Table 9. Bandgap of some solids
Material	$E_g$ (eV)
elemental iodine	1.3
CsSnIBr₂	1.65